Measured properties

Al2O3 (film, at 215 nm, 158.6 nm film, homogeneous-film Sellmeier dispersion fit) by measurement -> refractive index 1.805
Mg2Al4Si5O18 (at 589 nm, indialite, in the basal plane) by measurement -> refractive index 1.528
NH4Ce(SO4)2 (at 589 nm, prepared from aqueous solution, greatest principal value) by measurement -> refractive index 1.652
Al2O3 (at 700 nm, α, ruby, 0.05% Cr-doped, along c, 298 K) by measurement -> refractive index 1.755
Cr2O3 (visible) by measurement -> refractive index 2.551
SiO2 (amorphous, film, CO2-laser CVD at 300 C, 1.5 Torr silane) by measurement -> refractive index 1.453
Ca2SiB5O9(OH)5 (at 589 nm, howlite, Nova Scotia specimen, least principal value) by measurement -> refractive index 1.586
RbCr(SO4)2(H2O)12 (cubic) by measurement -> refractive index 1.482
Na4Bi(SO4)3Cl (at 589 nm, along c) by measurement -> refractive index 1.6
Ca3SiO5 (at 589 nm, least principal value) by measurement -> refractive index 1.718
NaMnPO4 (at 589 nm, natrophilite, middle principal value) by measurement -> refractive index 1.674
CaAl2(Al2Si2O10)(OH)2 (C2/c, at 589 nm, margarite, least principal value) by measurement -> refractive index 1.635
CuTeO3(H2O) (at 589 nm, graemite, greatest principal value) by measurement -> refractive index 2.2
NaCaBeSi2O6F (at 589 nm, leucophanite, least principal value) by measurement -> refractive index 1.571
Fe2Al4O3(SiO3)5 (at 589 nm, least principal value) by measurement -> refractive index 1.551
Cr (at 488 nm) by measurement -> refractive index 2.37
ZrO2 (film, at 800 nm, monoclinic, polycrystalline film, average index) by measurement -> refractive index 1.988
Mn2AsO4OH (at 589 nm, least principal value) by measurement -> refractive index 1.793
Ca6(SiO4)(Si2O7)(OH)2 (at 589 nm, dellaite, triclinic) by measurement -> refractive index 1.661
Ca5(PO4)3Cl (at 589 nm, chlorapatite, synthetic, in the basal plane) by measurement -> refractive index 1.6684
MgCO3(H2O)5 (P21/m, at 589 nm, lansfordite, least principal value) by measurement -> refractive index 1.465
(NH4)2(UO2)(NO3)4(H2O)2 (at 589 nm, least principal value) by measurement -> refractive index 1.508
MgF2 (polycrystal, at 1000 nm, Intran 1) by measurement -> refractive index 1.378
NaHSO3 (at 589 nm, monoclinic) by measurement -> refractive index 1.526